Experiments find that Tl2Sn2Se5 (incongruent) has a melting point of 460 °C.